Experimental results

In the laboratory, CdS (average index) shows a refractive index of 2.5.
According to lab measurements, BaF2 (approximate) has a refractive index of 1.4.
According to lab measurements, SiO2 (amorphous, at 193 nm) has a refractive index of 1.5607.
In the laboratory, Be3Al2Si6O18 (at 589 nm, beryl, least principal value) shows a refractive index of 1.577.
According to lab measurements, AlN (film, at 633 nm, sputtered) has a refractive index of 1.9.
In the laboratory, ZnCl2 (at 589 nm) shows a refractive index of 1.681.
According to lab measurements, Al2O3 (R-3c, at 4000 nm, sapphire, along c, 298 K) has a refractive index of 1.667.
According to lab measurements, Ca0.02Mg0.22Zn0.76CO3 (at 589 nm, smithsonite, along c) has a refractive index of 1.601.
In the laboratory, Y3Al5O12 (Ia-3d, at 1078.5 nm, garnet) shows a refractive index of 1.817.
In the laboratory, KAlSiO4 (at 589 nm, kaliophilite, least principal value) shows a refractive index of 1.532.
According to lab measurements, CaAl4O7 (at 589 nm, monoclinic, middle principal value) has a refractive index of 1.617.
According to lab measurements, Cu (film, at 600 nm) has a refractive index of 0.46.
In the laboratory, SiO2 (at 589 nm, quartz (low, trigonal), along c) shows a refractive index of 1.5533.
In the laboratory, Ca3Al2(SiO4)3 (at 589 nm, garnet (grossularite)) shows a refractive index of 1.735.
According to lab measurements, BiFeO3 (film, at 1550 nm, polycrystalline film, 298 K) has a refractive index of 2.91.
According to lab measurements, CaF2 (Fm-3m, at 2058 nm, fluorite) has a refractive index of 1.4236.
In the laboratory, Li2SO3(H2O) (at 589 nm) shows a refractive index of 1.53.
In the laboratory, AgGaS2 (along c) shows a refractive index of 2.36.
According to lab measurements, WO3 (film, at 2000 nm) has a refractive index of 2.
In the laboratory, Ca6Al2(SO4)3(OH)12(H2O)24 (P63/mmc, at 589 nm, ettringite, along c) shows a refractive index of 1.47.
According to lab measurements, LiF (at 10120 nm) has a refractive index of 1.08.
In the laboratory, Sb (film, at 1000 nm) shows a refractive index of 3.4.
According to lab measurements, K2Fe(SO4)2(H2O)6 (at 589 nm, greatest principal value) has a refractive index of 1.4969.
According to lab measurements, Be3Al2Si6O18 (at 589 nm, beryl, low-alkali variety, along c) has a refractive index of 1.564.
In the laboratory, EuCl3(H2O)6 (at 589 nm, greatest principal value) shows a refractive index of 1.5818.
According to lab measurements, MgF2 (at 5300 nm, in the basal plane) has a refractive index of 1.333.
According to lab measurements, Ca2Mn2(Si4O11(OH)2)(OH)2(H2O)2 (at 589 nm, ruizite, middle principal value) has a refractive index of 1.715.
In the laboratory, GdCl3(H2O)6 (at 589.3 nm, monoclinic, least principal value) shows a refractive index of 1.565.
In the laboratory, Sr0.25Ba0.75Nb2O6 (at 633 nm, tungsten bronze, in the basal plane) shows a refractive index of 2.3144.
According to lab measurements, NaCl (extrapolated to infinite wavelength) has a refractive index of 1.528.
In the laboratory, Ca5(PO4)3F (P63/m, at 589 nm, apatite, along c) shows a refractive index of 1.629.
In the laboratory, AgCl (at 589 nm, 298 K) shows a refractive index of 2.062.